When Ba3.75Sm9.5Ti18O54 (ceramic, at microwave frequency) is measured, the static permittivity is 79.
Researchers measured CaCO3 (calcite, at 10 kHz, along c, 293 K) and found that its static permittivity is 8.
When SiO2 (amorphous, fused silica, at 1 MHz) is measured, the static permittivity is 3.8.
Researchers measured Ba3MgTa2O9 (ceramic, microwave frequency, sol-gel, sintered 1400 C) and found that its static permittivity is 24.
When BaTiO3 (approximate, 298 K) is measured, the static permittivity is 1700.
Researchers measured PbZr0.3Ti0.7O3 (film, sol-gel, (111) textured, on Pt/Si) and found that its static permittivity is 340.
When CdS (wurtzite, zincblende, 300 K) is measured, the static permittivity is 8.9.
When Ba4Nd8.333HoTi18O54 (ceramic, at microwave frequencies) is measured, the static permittivity is 79.
When Al2O3 (ceramic, at 10 GHz, 99.7% pure, 298 K) is measured, the static permittivity is 9.5.
When BaTiO3 (tetragonal perovskite, single-domain, constant stress, along c, 298 K) is measured, the static permittivity is 160.
Researchers measured Si3N4 (amorphous, film, pyrolytic film, at 10 kHz) and found that its static permittivity is 6.2.
When ZnO (constant stress (unclamped), along polar axis, along c) is measured, the static permittivity is 11.
Researchers measured ZnO (P63mc, wurtzite, constant stress (unclamped), along c) and found that its static permittivity is 11.
When Sr(Nd0.5Ta0.5)O3 (ceramic, at 8.3 GHz) is measured, the static permittivity is 27.
Researchers measured SrTiO3 (standard pure crystal, 300 K) and found that its static permittivity is 360.
When HgS (α (cinnabar), constant stress, in the basal plane) is measured, the static permittivity is 15.